Task: give the experimental result for KGaGe1.37Sn0.63Se6.
Answer: monoclinic angle β 117 °

Task: give the experimental result for CsHSO4 (powder, III).
Answer: monoclinic angle β 102 °

Task: give the experimental result for AsSbS3 (getchellite).
Answer: monoclinic angle β 116 °

Task: give the experimental result for UBr3(H2O)6 (monoclinic hexahydrate).
Answer: monoclinic angle β 93 °

Q: What monoclinic angle β has been measured for HBO2 (monoclinic β, P21/c setting, 183 K)?
A: 94 °.

Q: What monoclinic angle β has been measured for RbAlBP2O8(OH) (monoclinic)?
A: 103 °.

Q: What monoclinic angle β has been measured for In10Pb5.5Fe1.5S22 (monoclinic)?
A: 97 °.

Task: give the experimental result for La5O4Cl3(TeO3)2.
Answer: monoclinic angle β 92 °

Q: What monoclinic angle β has been measured for NiTi (B19')?
A: 98 °.

Q: What monoclinic angle β has been measured for KAl(H2O)6(SO4)2(H2O)5 (kalinite)?
A: 99 °.

Q: What monoclinic angle β has been measured for Na3HP2O7(H2O)9?
A: 114 °.

Task: give the experimental result for SmO(OH) (monoclinic).
Answer: monoclinic angle β 109 °

Task: give the experimental result for Mg3Si2O5(OH)4 (clinochrysotile 2Mc1).
Answer: monoclinic angle β 93 °

Q: What monoclinic angle β has been measured for Nd0.3Ho2.7Fe21.2Co6V1.8 (Nd3(Fe,Ti)29 type)?
A: 97 °.

Q: What monoclinic angle β has been measured for LiTh2(AsO4)3 (monoclinic)?
A: 100 °.

Task: give the experimental result for Na2Mn8(Si11AlO29)(OH)7(H2O)11 (eggletonite).
Answer: monoclinic angle β 94 °

Task: give the experimental result for NdCl3(H2O)6 (monoclinic).
Answer: monoclinic angle β 94 °

Q: What monoclinic angle β has been measured for PrAlO3 (monoclinic perovskite-like, I2/m)?
A: 90 °.

Q: What monoclinic angle β has been measured for Cu4ZnGe2Se7 (monoclinic)?
A: 99 °.

Q: What monoclinic angle β has been measured for Al3Fe (monoclinic)?
A: 108 °.

Q: What monoclinic angle β has been measured for Na2Cu(SO4)2(H2O)2 (kröhnkite)?
A: 108 °.

Q: What monoclinic angle β has been measured for Al2Si4O10(OH)2 (pyrophyllite, 2M1)?
A: 100 °.

Task: give the experimental result for Na2CO3 (powder, γ, 503 K).
Answer: monoclinic angle β 100 °

Q: What monoclinic angle β has been measured for Na2CoFeF7 (monoclinic weberite type (Z = 16), 298 K)?
A: 100 °.

Task: give the experimental result for Ca(IO3)2 (lautarite).
Answer: monoclinic angle β 106 °

Task: give the experimental result for BaMg2Al2(PO4)3(OH)3 (penikisite).
Answer: monoclinic angle β 101 °

Q: What monoclinic angle β has been measured for FeO(OH) (powder, akaganeite, chloride-containing, crystallite size 35 nm)?
A: 90 °.

Task: give the experimental result for Rb2WO4 (powder, monoclinic).
Answer: monoclinic angle β 116 °

Q: What monoclinic angle β has been measured for Ba2Ca0.5Al5Si11O32(H2O)12 (harmotome)?
A: 125 °.